Measured properties

By experiment, one obtains for Au (crystal-vapour) a mean surface energy of 1.5 J/m². By experiment, one obtains for Cu (crystal-vapor surface) a mean surface energy of 1.7 J/m². By experiment, one obtains for Si (approximate, 300 K) a mean surface energy of 1.4 J/m². Measurements on Ca3Si2O7(H2O)2 (tobermorite, poorly crystallized, surface enthalpy, area by water vapor adsorption) yield a mean surface energy of 0.39 J/m². Measurements on Ni yield a mean surface energy of 1.7 J/m². Measurements on Cu (linearly extrapolated to 0 K from measurements near melting point) yield a mean surface energy of 2 J/m². Measurements on ZrC (1373 K) yield a mean surface energy of 0.8 J/m². By experiment, one obtains for Si3N4 (powder, clean powder surface) a mean surface energy of 1.8 J/m². By experiment, one obtains for Al (in vacuum, 453 K) a mean surface energy of 1.1 J/m². Measurements on Au (in vacuum, 1243 K) yield a mean surface energy of 1.4 J/m². By experiment, one obtains for Cr (solid at melting point) a mean surface energy of 2.3 J/m². By experiment, one obtains for Fe (δ, reported as surface stress, near melting point, in Ar, 1673 to 1808 K) a mean surface energy of 1.9 J/m². Measurements on Al2O3 yield a mean surface energy of 0.9 J/m². Measurements on Pb (high temperature, near melting point) yield a mean surface energy of 0.62 J/m². Measurements on NaCl (powder, surface enthalpy from heat of dissolution of powder, 298 K) yield a mean surface energy of 0.28 J/m². Measurements on VC (1373 K) yield a mean surface energy of 1.7 J/m².